Experiment gives Fe95Mo5 (α, phase in crystallised Fe72Ni4Mo6B16Si2 glass, for Fe, 298 K) a hyperfine field of 335 kOe.

Experiments find that Fe0.7Ni0.3 (bcc (α), approximate peak of field distribution, before annealing, for Fe, 298 K) has a hyperfine field of 335 kOe.

Experiments find that Nd2Fe17N2.6 (9d site average, for Fe, 85 K) has a hyperfine field of 379 kOe.

Experiments find that Y0.75Ho0.25Fe2 (for Fe, 300 K) has a hyperfine field of 200 kOe.

Experiment gives Y2.9Ce0.1Fe5O12 (Ia-3d, powder, garnet, octahedral 16a site, for Fe, 298 K) a hyperfine field of 491 kOe.

Experiment gives Fe0.456Co0.544Cl2(H2O)2 (component I, 83% intensity, for Fe, 4.2 K) a hyperfine field of 253 kOe.

Experiment gives GdFe3 (R-3m, PuNi3 type, h3 site, for Fe, 4.2 K) a hyperfine field of 236 kOe.

Experiment gives EuTe (Fm-3m, NaCl structure, Te site, zero applied field, conducting sample, for Te, 4.2 K) a hyperfine field of 73 kOe.

Experiment gives Fe3O4 (octahedral Fe2+, for Fe, 50 K) a hyperfine field of 465 kOe.

Experiment gives Fe4N (face-centred B site, for Fe, 298 K) a hyperfine field of 215 kOe.

Experiment gives Mn0.95Fe0.05TiNdO5 (4f site, for Fe) a hyperfine field of 455 kOe.

Experiments find that LaNi4Fe (P6/mmm, for Fe, 4.2 K) has a hyperfine field of 222 kOe.

Experiment gives La0.6Sr0.4FeO3 (R-3c, rhombohedral, Fe3+ sextet, relaxation-broadened, O2-quenched, for Fe, 298 K) a hyperfine field of 191 kOe.

Experiment gives GdFe2 (Fd-3m, powder, cubic Laves MgCu2 type, average over Fe sites, for Fe, 295 K) a hyperfine field of 218 kOe.

Experiments find that MnF2 (approximate value, T near 0 K, total field at F nucleus including dipole field, for F, 0 K) has a hyperfine field of 40 kOe.

Experiments find that Fe3O4 (Fe3+ A site, natural sample, for Fe, 298 K) has a hyperfine field of 493 kOe.

Experiment gives Fe2O3 (extrapolated to 0 K, for Fe, 0 K) a hyperfine field of 544 kOe.

Experiments find that Fe2O3 (haematite, for Fe, 298 K) has a hyperfine field of 510 kOe.

Experiments find that Fe2(SO4)3 (monoclinic, Fe(2) site, for Fe, 16.1 K) has a hyperfine field of 495 kOe.

Experiments find that AlNi3 (at Fe probe atoms in AlNi3, for Fe, 4.2 K) has a hyperfine field of 238 kOe.

Experiments find that FeGe2 (I4/mcm, C16 (CuAl2 type), for Fe, 77 K) has a hyperfine field of 148 kOe.

Experiments find that FeOOH (goethite, saturation value, for Fe) has a hyperfine field of 506 kOe.

Experiment gives Fe3O4 (magnetite, octahedral B site, natural near-stoichiometric magnetite in ore, for Fe) a hyperfine field of 457 kOe.

Experiment gives Rh2MnSn (Fm-3m, L2_1 Heusler, dilute Cd impurity at Sn site, for Cd, 373 K) a hyperfine field of 33 kOe.

Experiments find that CuCr2Se4 (Fd-3m, spinel, for Cu, 4.2 K) has a hyperfine field of 72.1 kOe.

Experiments find that Mn1.98Fe0.02Sb (Fe on Mn site, below spin-flop transition, spins in basal plane, for Fe, 80 K) has a hyperfine field of 49.6 kOe.

Experiment gives Co (Fm-3m, fcc, zero applied field, T near 0 K, for Co, 0 K) a hyperfine field of 217 kOe.

Experiment gives (Fe0.59Rh0.41)2O3 (R-3c, corundum, for Fe, 82 K) a hyperfine field of 520 kOe.

Experiment gives Li0.5Fe2.5O4 (disordered, Fe3+, for Fe, 298 K) a hyperfine field of 510 kOe.

Experiment gives Fe(OH)2 (P-3m1, CdI2 type, for Fe, 4.2 K) a hyperfine field of 200 kOe.

Experiment gives MnPtSn (for Sn, 78 K) a hyperfine field of 42.9 kOe.

Experiment gives Fe83P11C6 (amorphous, mean over sites, approximate, as-quenched, for Fe, 298 K) a hyperfine field of 255 kOe.